Values from experiment

compound, source, heat of adsorption [kJ/mol]
"Ti (polycrystal, low coverage, for O2, 298 K)", measured, 990
"Ca5(PO4)3(OH) (powder, hydroxyapatite, differential heat, microcrystalline sample, loading comparable to slab models, for H2O)", measured, 110